Measured properties

When ZnAl2Te4 (defect chalcopyrite (uncertain)) is measured, the density is 4.95 g/cm³. Researchers measured K2O (298 K) and found that its density is 2.3 g/cm³. Researchers measured Pb3Sb8S15 (fuloppite) and found that its density is 5.23 g/cm³. When TiO2 (rutile) is measured, the density is 4.29 g/cm³.